{"formula": "SrRu0.6Ti0.4O3 (polycrystal)", "source": "experimental", "magnetic order": "ferromagnetic"}
{"formula": "MnSb (P63/mmc, NiAs type, slight metal excess, Mn(1+delta)Sb)", "source": "experimental", "magnetic order": "ferromagnetic"}
{"formula": "La1.1Sr1.9Mn2O7 (A-type, at low temperatures)", "source": "experimental", "magnetic order": "antiferromagnetic"}
{"formula": "ErAgSe2 (polycrystal)", "source": "experimental", "magnetic order": "antiferromagnetic"}